Experimental results

## MgPt(CN)4Cl0.28(H2O)7 (Pt-Pt spacing along chain, for Pt-Pt)
Lab-measured results
bond length: 2.985 Å